Measurements on I yield a melting point of 113 °C.
Measurements on NaAlSi3O8 (high albite) yield a melting point of 1118 °C.
Measurements on KEr3Cl10 (incongruent) yield a melting point of 490 °C.
By experiment, one obtains for B4C (rhombohedral) a melting point of 2400 °C.